By experiment, one obtains for TiC (derived from single-crystal elastic compliances, along [111]) a Young's modulus of 429.2 GPa. By experiment, one obtains for Fe0.759Ga0.241 (along [110]) a Young's modulus of 86 GPa. Measurements on Al2O3 (sapphire, 298 K) yield a Young's modulus of 375 GPa. Measurements on Fe (bcc) yield a Young's modulus of 195 GPa.